Measured properties

- TaCl5: heat of fusion (experimental) 35 kJ/mol
- FeB: heat of fusion (experimental) 63 kJ/mol